Reported measurements

As measured, SbSI (paraelectric, above the Curie temperature, absorption) is found to have a temperature slope of the gap of -0.9 meV/K. As measured, As (amorphous, grey amorphous, 300 K) is found to have a temperature slope of the gap of -0.5 meV/K. Ag2O (cubic) was studied experimentally, and its temperature slope of the gap equals -2 meV/K. As measured, As (amorphous, 300 K) is found to have a temperature slope of the gap of -0.5 meV/K. As2S3 (amorphous, optical gap, optical absorption edge) was studied experimentally, and its temperature slope of the gap equals -0.7 meV/K. GeS (direct) was studied experimentally, and its temperature slope of the gap equals -0.58 meV/K. As measured, MgGa2O4 (Fd-3m, spinel, up to 1400 °C) is found to have a temperature slope of the gap of -1.4 meV/K. ZnTe (F-43m, sphalerite) was studied experimentally, and its temperature slope of the gap equals -0.41 meV/K. As measured, Bi2Se3 (trigonal, approximate, n-type) is found to have a temperature slope of the gap of -0.2 meV/K. As measured, CdInSe2 (tetragonal (β), conductivity and Hall effect) is found to have a temperature slope of the gap of -0.1 meV/K. GaP (of the direct gap, not the fundamental indirect gap) was studied experimentally, and its temperature slope of the gap equals -0.45 meV/K. CsH3(SeO3)2 (same above and below transition at -128 C, optical absorption edge) was studied experimentally, and its temperature slope of the gap equals -0.54 meV/K.